Experimental results

compound, source, activation energy of diffusion [eV]
"Ge (for Fe, 973 to 1173 K)", lab-measured, 1.09
"Nb (for O, 323 to 2273 K)", lab-measured, 1.1969